## Bi2Te3
Lab-measured results
Young's modulus: 32 GPa